Measured properties

In the laboratory, BaFe12O19 (P63/mmc, polycrystal, M-type hexaferrite (magnetoplumbite), 2b site, for Fe, 298 K) shows a hyperfine field of 40.4 T.
In the laboratory, Gd2Sn2O7 (saturated value, for Gd, 0.027 K) shows a hyperfine field of 30 T.
In the laboratory, EuS (for Eu, 4.2 K) shows a hyperfine field of 31.4 T.
In the laboratory, Fe3O4 (magnetite, B-site, natural magnetite, no applied field, for Fe, 300 K) shows a hyperfine field of 45.7 T.
According to lab measurements, Fe3O4 (magnetite, octahedral B site, in fresh-water corrosion layer, for Fe, 295 K) has a hyperfine field of 45.6 T.
In the laboratory, GdCr6Al6 (I4/mmm, ThMn12 type, for Gd) shows a hyperfine field of 16.8 T.
According to lab measurements, FeGe (P213, cubic B20, saturation value at low temperature, for Fe) has a hyperfine field of 11.5 T.
According to lab measurements, FeOOH (akaganeite, second of three components, for Fe, 77 K) has a hyperfine field of 46.3 T.
In the laboratory, Fe (dilute impurity in iron host, for Zr) shows a hyperfine field of 27.4 T.
In the laboratory, NiMnSb (F-43m, film, half-Heusler C1b, main Mn site line, low temperature, not room temperature, for Mn) shows a hyperfine field of 28.43 T.
According to lab measurements, Fe (dilute impurity in iron host, for Cd) has a hyperfine field of 39.2 T.
According to lab measurements, BaFe12O19 (P63/mmc, M structure (magnetoplumbite), octahedral site, 2 ions, spin down, for Fe, 300 K) has a hyperfine field of 51.5 T.
In the laboratory, Fe (powder, α, residual α-Fe in 80 h ball-milled Al-Cu-Fe powder, for Fe) shows a hyperfine field of 33 T.
In the laboratory, Dy (for Dy, 4.2 K) shows a hyperfine field of 590 T.
In the laboratory, Fe2O3 (powder, α (hematite), residual phase in ZnO+5 at.% Fe2O3 ball-milled 16 h, for Fe, 298 K) shows a hyperfine field of 51.3 T.
According to lab measurements, Fe (dilute impurity in iron host, for Po) has a hyperfine field of 238 T.